formula	melting point (measured) [K]
Nb3Al (Pm-3n, A15, incongruent, peritectic, approximate)	2333
XeF2 (solid, under own vapour pressure, 1412 mm Hg)	402.2
P	317
Bi2Te3	853.15
S (β (monoclinic S8))	392.6
Mn(BH4)2 (P3112)	450
KO2	782
CuGaSe2	1343